Laboratory data

CrCl3 (D0_4, 298 K) by measurement -> formation enthalpy -554.8 kJ/mol
La2O3 (α, 298 K) by measurement -> formation enthalpy -1793.3 kJ/mol
Cd3(SO4)3(H2O)8 (C2/c, 298 K) by measurement -> formation enthalpy -5167 kJ/mol
CdAs2 (tetragonal, 298 K) by measurement -> formation enthalpy -17.5 kJ/mol
SiO2 (low quartz (α-quartz), 298 K) by measurement -> formation enthalpy -910.9 kJ/mol
MgAl2O4 (spinel, 298 K) by measurement -> formation enthalpy -2303.6 kJ/mol
InP (298 K) by measurement -> formation enthalpy -75.31 kJ/mol
Hg2Cl2 (calomel, 298.15 K) by measurement -> formation enthalpy -265.58 kJ/mol